Measured properties

By experiment, one obtains for KCoF3 (Pm-3m, cubic perovskite, adiabatic, from single-crystal elastic constants, 298 K) a bulk modulus of 78.67 GPa. By experiment, one obtains for Cd (Reuss value from measured single-crystal elastic constants, 80 K) a bulk modulus of 51.6 GPa. By experiment, one obtains for Pd (298 K) a bulk modulus of 186.33 GPa. Measurements on SiC (773 K) yield a bulk modulus of 197 GPa. Measurements on SiO2 (C2/c, coesite, 300 K) yield a bulk modulus of 96 GPa. By experiment, one obtains for O2 (γ, from elastic constants, 54 K) a bulk modulus of 2.24 GPa. Measurements on CsI (298 K) yield a bulk modulus of 10.8 GPa. By experiment, one obtains for Al2SiO5 (Pnma, sillimanite) a bulk modulus of 166 GPa. Measurements on ZrC (isothermal, 298 K) yield a bulk modulus of 195 GPa. By experiment, one obtains for GdAlO3 (perovskite, adiabatic aggregate value) a bulk modulus of 203 GPa. Measurements on TiC (Fm-3m, NaCl structure, from elastic constants) yield a bulk modulus of 242.2 GPa. By experiment, one obtains for AgInTe2 (I-42d, chalcopyrite) a bulk modulus of 29.6 GPa. By experiment, one obtains for Co (P63/mmc, hcp) a bulk modulus of 191.4 GPa. Measurements on Pt (Fm-3m, fcc) yield a bulk modulus of 275 GPa. Measurements on NaCl (Fm-3m, rock salt, isothermal, from single-crystal elastic constants, 293 K) yield a bulk modulus of 22.79 GPa. By experiment, one obtains for UGa3 (Pm-3m, AuCu3 type) a bulk modulus of 99 GPa.